In the laboratory, Al (polycrystal, 1199 high-purity grade, O temper, 293 K) shows a resistivity of 2.7 μΩ cm.
In the laboratory, Na1.5Co2O4 (ceramic, out-of-plane of partly textured ceramic, 95.5% dense, 298 K) shows a resistivity of 6110 μΩ cm.
In the laboratory, Os (ideal part, residual resistivity subtracted, 273 K) shows a resistivity of 8.3 μΩ cm.
In the laboratory, Pt0.68Rh0.32 (293 K) shows a resistivity of 21 μΩ cm.